{"formula": "Al (99.5% purity (1350 aluminum), 293 to 473 K)", "source": "experimental", "linear thermal expansion coefficient [10⁻⁶/K]": 24.5}
{"formula": "YB2 (P6/mmm, AlB2 type, along a, 293 to 873 K)", "source": "experimental", "linear thermal expansion coefficient [10⁻⁶/K]": 9.4}
{"formula": "Ta0.901W0.099 (well-annealed alloy, provisional values, 1400 K)", "source": "experimental", "linear thermal expansion coefficient [10⁻⁶/K]": 8}
{"formula": "La0.9Sr0.1Ga0.95Ni0.05O3 (perovskite, 573 to 973 K)", "source": "experimental", "linear thermal expansion coefficient [10⁻⁶/K]": 11}
{"formula": "Fe (bcc, 298 K)", "source": "experimental", "linear thermal expansion coefficient [10⁻⁶/K]": 12}
{"formula": "Ta2O5 (read from graph, 273 to 673 K)", "source": "experimental", "linear thermal expansion coefficient [10⁻⁶/K]": 0.8}
{"formula": "BaO (293 to 1148 K)", "source": "experimental", "linear thermal expansion coefficient [10⁻⁶/K]": 17.8}
{"formula": "Al2O3 (ceramic, porous ceramic, 298 to 1273 K)", "source": "experimental", "linear thermal expansion coefficient [10⁻⁶/K]": 8.8}
{"formula": "SiO2 (amorphous, fused silica, fiber)", "source": "experimental", "linear thermal expansion coefficient [10⁻⁶/K]": 0.54}
{"formula": "Ca2Al2FeSi3O12(OH) (epidote, in (010) plane, 81.1 deg from c, along principal axis III, 298 K)", "source": "experimental", "linear thermal expansion coefficient [10⁻⁶/K]": 2.93}
{"formula": "Th (303 to 473 K)", "source": "experimental", "linear thermal expansion coefficient [10⁻⁶/K]": 11.55}
{"formula": "Hg0.84Cd0.16Te (film, epilayer, out-of-plane, cooling cycle, along [100], 298 K)", "source": "experimental", "linear thermal expansion coefficient [10⁻⁶/K]": 6.1}